Values from experiment

Q: What cohesive energy has been measured for Mg (0 K)?
A: 145.9 kJ/mol.

Task: give the experimental result for Ba (enthalpy of atomization at 298 K, 298 K).
Answer: cohesive energy 180 kJ/mol

Q: What cohesive energy has been measured for Tc (P63/mmc, hcp, standard enthalpy of atomization, 298 K)?
A: 677 kJ/mol.

Task: give the experimental result for Te (standard enthalpy of atomization).
Answer: cohesive energy 192 kJ/mol

Task: give the experimental result for Cs (sublimation enthalpy).
Answer: cohesive energy 78 kJ/mol

Task: give the experimental result for Zn (enthalpy of sublimation at 25 C, 298 K).
Answer: cohesive energy 129.3 kJ/mol

Task: give the experimental result for Pd (enthalpy of atomisation).
Answer: cohesive energy 376.6 kJ/mol

Task: give the experimental result for Nd (enthalpy of formation of monatomic gas).
Answer: cohesive energy 328 kJ/mol

Q: What cohesive energy has been measured for Rb (enthalpy of atomization at 298 K, 298 K)?
A: 81.6 kJ/mol.

Task: give the experimental result for SnO2 (tetragonal, atomization energy at 0 K, 0 K).
Answer: cohesive energy 1370 kJ/mol

Task: give the experimental result for As (grey, atomization enthalpy at 298 K, 298 K).
Answer: cohesive energy 302.5 kJ/mol

Q: What cohesive energy has been measured for Nb (enthalpy of atomisation at 298 K, 298 K)?
A: 772 kJ/mol.